Measured properties

formula, source, defect level below the conduction band [eV]
"GaAs (E4, +/++ transition, irradiation-induced, for As antisite + As vacancy)", lab-measured, 0.76
"Si (donor, substitutional, ionisation of S+, for S)", lab-measured, 0.6
"GaN (film, deep acceptor, electron trap after 2 MeV proton irradiation, for N interstitial)", lab-measured, 0.95
"Si (donor, approximate, for As)", lab-measured, 0.05
"Si (substitutional-interstitial pair, for Ag-Ag pair)", lab-measured, 0.28
"Si (acceptor, interstitial Zr, for Zr)", lab-measured, 0.13
"Si (Fd-3m, diamond structure, donor, for P)", lab-measured, 0.044
"Si (irradiated silicon, for A center (oxygen-containing radiation defect))", lab-measured, 0.17
"Si (interstitial, shallower electron trap E1, for V)", lab-measured, 0.16
"Si (A-center, radiation-induced, for vacancy-oxygen)", lab-measured, 0.17
"Si (irradiation-induced defect, for divacancy)", lab-measured, 0.39
"Si (substitutional, acceptor (0/-), activation enthalpy, for Ni)", lab-measured, 0.45
GaN (for vacancy cluster), lab-measured, 0.613
"GaP (isoelectronic trap, for Mg-O complex)", lab-measured, 0.15
"GaN (Si-related deep trap, for Si)", lab-measured, 0.59
Si (for cobalt-hydrogen complex CoHx), lab-measured, 0.4